Laboratory data

| compound | thermal conductivity [W/(m K)], measured |
|---|---|
| Cu (heat-exchanger construction material) | 390 |
| UO2 (2273 K) | 2.39 |
| Ho (along a, 298 K) | 13.6 |
| SiO2 (amorphous, highest-purity specimen, 300 K) | 1.34 |
| VB2 (2300 K) | 67.4 |
| Al2O3 (ceramic, sintered commercial grade, density 3.75 g/cm3, not fully dense, 298 K) | 30 |
| Be (373 K) | 147 |
| Mg2Al4Si5O18 (ceramic, cordierite, sintered body of density 2.3 g/cm3, 0-1% water absorption, 373 K) | 3.22 |
| U (173 K) | 24.46 |
| C (graphite, pyrolytic graphite heat-treated at 3250 C, approximate maximum, in the basal plane, 120 K) | 3000 |
| Al (293 K) | 228 |
| ZrO2 (ceramic, refractory zirconia, 1473.2 K) | 2.2 |